Reported measurements

- Sr0.9Ba0.1Bi2Ta2O9: ferroelectric Curie temperature (experimental) 200 °C
- BaTiO3 (approximate; cubic to tetragonal): ferroelectric Curie temperature (experimental) 120 °C
- Pb0.6Ba0.4Nb2O6 (ceramic): ferroelectric Curie temperature (experimental) 280 °C
- K0.47Na0.53NbO3: ferroelectric Curie temperature (experimental) 428 °C
- PbTa2O6: ferroelectric Curie temperature (experimental) 265 °C
- LiNbO3 (approximate): ferroelectric Curie temperature (experimental) 1200 °C
- Na0.475K0.475Ca0.05Nb0.95Ti0.05O3 (ceramic): ferroelectric Curie temperature (experimental) 306 °C
- LiNbO3 (best value; varies with stoichiometry): ferroelectric Curie temperature (experimental) 1195 °C
- BaTiO3 (perovskite, cubic to tetragonal, first order): ferroelectric Curie temperature (experimental) 120 °C
- Ba0.95Ca0.05Ti0.95Zr0.02Sn0.03O3 (ceramic, perovskite): ferroelectric Curie temperature (experimental) 94 °C
- Bi0.5K0.5TiO3 (perovskite): ferroelectric Curie temperature (experimental) 380 °C
- PbTiO3 (perovskite, first-order transition, flux-grown): ferroelectric Curie temperature (experimental) 490 °C
- BaTi0.9Hf0.1O3 (ceramic, rhombohedral): ferroelectric Curie temperature (experimental) 82 °C
- Pb(Zr0.51Ti0.49)O3 (ceramic, mixed oxide, Pb3O4 precursor): ferroelectric Curie temperature (experimental) 400 °C
- Sr2Na0.9K0.1Nb5O15 (ceramic, tungsten bronze, textured 86%, RTGG): ferroelectric Curie temperature (experimental) 230 °C
- BaTiO3 (perovskite, undoped): ferroelectric Curie temperature (experimental) 120 °C